compound	unit cell (lab-measured)
Ag2Se (Im-3m, α (cubic), high-temperature phase)	a = 4.983 Å
Li3V2(PO4)3 (powder, NASICON)	a = 8.31 Å, c = 22.5 Å
TmFeZn9O12 (R-3m, (1,9)-type)	a = 3.294 Å, c = 87.77 Å
ZnO (P63mc, film, wurtzite, undoped)	a = 3.24 Å, c = 5.2 Å
Cs2ZnCl4 (Pnam setting)	a = 9.76 Å
TiBr3 (R-3, BiI3 type)	a = 6.47 Å
Pb4Cu(SO4)2(OH)6 (chenite)	a = 5.791 Å, b = 7.94 Å, c = 7.976 Å
Ba3NiSb2O9 (P63mc, hexagonal elpasolite)	a = 5.837 Å, c = 14.392 Å
SnSe (orthorhombic, 298 K)	a = 11.502 Å, b = 4.15 Å, c = 4.45 Å
Cu2Se (R-3m, α, hexagonal axes, structure disputed)	a = 4.123 Å, c = 20.449 Å
AgCd (Pm-3m, CsCl type (B2))	a = 3.34 Å
Li2TiO3	a = 5.069 Å, b = 8.799 Å, c = 9.76 Å
Li3CrF6 (α, cryolite-related orthorhombic)	a = 9.6 Å, b = 8.35 Å, c = 5.02 Å
VO2 (P42/nmc, powder, VO2(A))	a = 8.434 Å, c = 7.678 Å
BaSnO3 (Pm-3m, cubic perovskite)	a = 4.119 Å
Sr2SnO4 (I4/mmm, K2NiF4 type)	a = 4.052 Å, c = 12.58 Å
Ti (Im-3m, β (bcc))	a = 3.33 Å
BaTe (Fm-3m, rock salt)	a = 7 Å
Sr3MgSi2O8 (powder, orthorhombic)	a = 5.4 Å, b = 9.6 Å
Y (Im-3m, β, bcc, phase stable above 1490 C)	a = 4.11 Å
YMnO3 (hexagonal (high-temperature), above 660 C)	a = 6.233 Å, c = 11.45 Å
CsCe(SO4)2(H2O)4	a = 6.722 Å, b = 19.071 Å, c = 8.876 Å
La6FeGe2S14 (hexagonal)	c = 5.813 Å
Ag2Te (Fm-3m, α, fcc, high-temperature phase, 423-1075 K)	a = 6.57 Å
Al2O3 (trigonal)	a = 4.8 Å, c = 13 Å
Mn3O4 (tetragonal spinel, face-centred pseudocubic cell)	a = 8.145 Å, c = 9.464 Å
Cd0.5Th0.5VO4 (I41/amd, zircon)	a = 7.185 Å, c = 6.473 Å
Nd0.6Sr0.4Co0.9Mn0.1O3 (powder, orthorhombic GdFeO3-type perovskite, oxygen content 3-delta)	a = 5.363 Å, b = 5.413 Å, c = 7.587 Å
LiFe5O8 (spinel type)	a = 8.31 Å
TaSe3 (TaSe3 type, monoclinic)	a = 10.411 Å, b = 3.494 Å, c = 9.836 Å
TaCo2 (Fd-3m, MgCu2 type (C15))	a = 6.732 Å
Fe3Al (Fm-3m, DO3, given for 25-35 at.% Al)	a = 5.78 Å